MgF₂
Forbidden gap: 12.2 eV

CdF₂
Forbidden gap: 8.0 eV